Measured properties

[experimental] Mo (Im-3m, bcc, sublimation enthalpy at 298 K, 298 K): cohesive energy = 658 kJ/mol
[experimental] Lu (P63/mmc, hcp): cohesive energy = 428 kJ/mol
[experimental] Al (sublimation enthalpy at 298 K, 298 K): cohesive energy = 331 kJ/mol
[experimental] Ca (atomisation enthalpy at 298.15 K, 298 K): cohesive energy = 178 kJ/mol